Reported measurements

According to lab measurements, AgCl (cubic, 293 K) has a refractive index of 2.1.
According to lab measurements, PbO (at 589 nm, massicot) has a refractive index of 2.6.
According to lab measurements, ZnS (at 2200 nm, Irtran-2) has a refractive index of 2.3.
In the laboratory, Cs3Sb (at 650 nm) shows a refractive index of 3.8.
According to lab measurements, Ni3(PO4)2(H2O)8 (at 589 nm, least principal value) has a refractive index of 1.6.
According to lab measurements, CdTe (F-43m, at 10600 nm, zinc blende, typical value) has a refractive index of 2.6.
According to lab measurements, Cs2SO4 (at 589 nm, middle principal value) has a refractive index of 1.6.
In the laboratory, MnSO4(H2O)5 (P-1, at 589 nm, least principal value) shows a refractive index of 1.5.
In the laboratory, MgSiO3 (at 589 nm, clinoenstatite, single listed index) shows a refractive index of 1.7.
In the laboratory, Ca2FeSi2O7 (at 589 nm, ferroakermanite, along c) shows a refractive index of 1.7.
In the laboratory, Mg3Mn3B2O10 (at 589 nm, pinakiolite, natural mineral, middle principal value) shows a refractive index of 2.
In the laboratory, Sb2S3 (at 1550 nm, crystalline state) shows a refractive index of 3.3.
According to lab measurements, Sm2(SO4)3(H2O)8 (C2/c, at 589 nm, monoclinic, greatest principal value) has a refractive index of 1.6.
In the laboratory, Fe2O3 (at 589 nm, hematite, mean of principal indices) shows a refractive index of 3.1.
According to lab measurements, CuAl6(PO4)4(OH)8(H2O)4 (P-1, at 589 nm, turquoise, least principal value) has a refractive index of 1.6.
In the laboratory, Na12K68Ca41(Al162Si500O1344)(H2O)705 (Im-3m, at 589 nm, paulingite, natural, Rock Island Dam, slightly Ca-poor) shows a refractive index of 1.5.